{"formula": "Y", "source": "measured", "density [g/cm³]": 4.4}
{"formula": "ZnS (polycrystal, CVD, standard grade)", "source": "measured", "density [g/cm³]": 4.08}
{"formula": "B29N (tetragonal, I-tetragonal boron type)", "source": "measured", "density [g/cm³]": 2.452}
{"formula": "Mn(BF4)2(H2O)6 (printed as specific gravity)", "source": "measured", "density [g/cm³]": 1.982}
{"formula": "Bi (solid at the melting point)", "source": "measured", "density [g/cm³]": 9.7}
{"formula": "Ba(Lu0.5Pa0.5)O3 (perovskite-type)", "source": "measured", "density [g/cm³]": 7.924}
{"formula": "I (orthorhombic, 333 K)", "source": "measured", "density [g/cm³]": 4.886}
{"formula": "Rb2MnF6 (Fm-3m, cubic, K2PtCl6 type)", "source": "measured", "density [g/cm³]": 3.73}
{"formula": "Th (given as specific gravity)", "source": "measured", "density [g/cm³]": 11.6}
{"formula": "UIr4Al15 (P42/nmc, NdRh4Al15.4 type, 273 K)", "source": "measured", "density [g/cm³]": 7.422}
{"formula": "Al4SiO8 (Pbam, mullite, 298 K)", "source": "measured", "density [g/cm³]": 3.096}
{"formula": "Mn2Os(CN)6(H2O)8 (monoclinic, from measured lattice constants)", "source": "measured", "density [g/cm³]": 2.21}
{"formula": "Al20Li20Mg10Sc20Ti30 (polycrystal, single-phase nanocrystalline alloy)", "source": "measured", "density [g/cm³]": 2.67}
{"formula": "H3PO4(H2O)0.5 (P21/c)", "source": "measured", "density [g/cm³]": 1.98}
{"formula": "Al7O3(BO3)(SiO4)3 (Pnma, dumortierite)", "source": "measured", "density [g/cm³]": 3.41}
{"formula": "PuO2 (cubic, 298 K)", "source": "measured", "density [g/cm³]": 11.5}
{"formula": "BaFe12O19 (hexagonal ferrite)", "source": "measured", "density [g/cm³]": 5.3}
{"formula": "CuPbAsS3 (seligmannite, calculated from X-ray cell)", "source": "measured", "density [g/cm³]": 5.54}
{"formula": "Mg3Si4O10(OH)2 (talc, specific gravity of mineral)", "source": "measured", "density [g/cm³]": 2.8}
{"formula": "Ho (hcp, 298 K)", "source": "measured", "density [g/cm³]": 8.803}
{"formula": "BaBr2(H2O)2 (297 K)", "source": "measured", "density [g/cm³]": 3.85}
{"formula": "CdPr2S4 (I-43d, Th3P4 type, experimental density)", "source": "measured", "density [g/cm³]": 5.34}
{"formula": "AlCl3 (C2/m, monoclinic, calculated from unit cell)", "source": "measured", "density [g/cm³]": 2.48}
{"formula": "CaBa(CO3)2 (alstonite)", "source": "measured", "density [g/cm³]": 3.67}
{"formula": "Co (P63/mmc, hcp, 298 K)", "source": "measured", "density [g/cm³]": 8.85}
{"formula": "Al14Dy5Si (R-3m, powder, BaPb3 type, calculated from X-ray cell)", "source": "measured", "density [g/cm³]": 5.301}
{"formula": "Pb2U5O17(H2O)4 (curite, natural mineral specimen)", "source": "measured", "density [g/cm³]": 7.192}
{"formula": "Al2SiO5 (andalusite, 293 K)", "source": "measured", "density [g/cm³]": 3.2}
{"formula": "Pb3CuO2(OH)2Cl2 (chloroxiphite)", "source": "measured", "density [g/cm³]": 6.76}
{"formula": "Mg2SiO4 (olivine)", "source": "measured", "density [g/cm³]": 3.222}
{"formula": "Np (γ, cubic, phase stable above 850 K)", "source": "measured", "density [g/cm³]": 18}
{"formula": "GdCl3(H2O)6", "source": "measured", "density [g/cm³]": 2.478}